Experimental results

Task: give the experimental result for MnS (Fm-3m, rock salt, 130 K).
Answer: unit cell a = 5.202 Å

Task: give the experimental result for AgGaSe2 (I-42d, chalcopyrite).
Answer: unit cell a = 5.973 Å, c = 10.88 Å

Q: What unit cell has been measured for Sc6Ni16Ge7 (Fm-3m, Mg6Cu16Si7 type)?
A: a = 11.663 Å.

Q: What unit cell has been measured for Pr (P63/mmc, dhcp, along a)?
A: a = 3.672 Å.

Q: What unit cell has been measured for Ca4MgAl4(PO4)6(OH)4(H2O)12 (montgomeryite)?
A: a = 10.023 Å, b = 24.121 Å, c = 6.243 Å.

Q: What unit cell has been measured for ZnV2O6 (nanowires)?
A: a = 9.242 Å, b = 3.526 Å, c = 6.574 Å.

Q: What unit cell has been measured for CuBiS2 (emplectite)?
A: a = 6.13 Å, b = 14.51 Å, c = 3.89 Å.

Q: What unit cell has been measured for ZnSe(N2H4) (hexagonal)?
A: a = 16.54 Å, c = 11.14 Å.

Task: give the experimental result for UPtIn (P-62m, Fe2P type, along a).
Answer: unit cell a = 7.413 Å

Q: What unit cell has been measured for NbBr4 (orthorhombic)?
A: a = 8.6 Å.

Q: What unit cell has been measured for MgAl2(AsO4)2(OH)2(H2O)8 (maghrebite, triclinic)?
A: a = 5.436 Å, b = 10.5 Å, c = 7.075 Å.

Task: give the experimental result for Na7K3Mg2(SO4)6(NO3)2(H2O)6 (R-3, humberstonite).
Answer: unit cell a = 10.9 Å, c = 24.41 Å

Q: What unit cell has been measured for Ba2FeGe2O7 (P-421m, melilite type)?
A: a = 8.475 Å, c = 5.496 Å.

Task: give the experimental result for TbPO4(H2O)0.5 (P6222, hexagonal).
Answer: unit cell a = 6.87 Å, c = 6.33 Å

Q: What unit cell has been measured for KFe3Si3FeO10(OH)2 (ferri-annite, synthetic)?
A: a = 5.43 Å, b = 9.404 Å, c = 10.341 Å.

Q: What unit cell has been measured for SrIrO3 (powder, 6H)?
A: a = 5.604 Å, b = 9.626 Å, c = 14.183 Å.

Q: What unit cell has been measured for NH4ClO4 (cubic, high-temperature phase, stable above 240 C)?
A: a = 7.63 Å.

Q: What unit cell has been measured for CaU6O16(OH)6(H2O)8 (becquerelite)?
A: a = 13.86 Å, b = 12.42 Å, c = 14.96 Å.

Task: give the experimental result for Cu3Bi5S9 (Phase D, monoclinic).
Answer: unit cell a = 13.08 Å, b = 4 Å, c = 14.7 Å

Task: give the experimental result for AsI3 (R-3, trigonal, D0_5 type).
Answer: unit cell a = 7.19 Å, c = 21.36 Å

Q: What unit cell has been measured for Fe2O3 (Fd-3m, maghemite, cubic defect spinel, Fe:O ratio 0.67)?
A: a = 8.33 Å.

Q: What unit cell has been measured for Mg2Pb (Fm-3m, antifluorite)?
A: a = 6.799 Å.

Task: give the experimental result for Pt3Y (Pm-3m, ordered Cu3Au type).
Answer: unit cell a = 4.075 Å

Task: give the experimental result for Zr0.8Hf0.2MgMo3O12 (powder, orthorhombic, 298 K).
Answer: unit cell a = 9.578 Å, b = 9.496 Å, c = 13.185 Å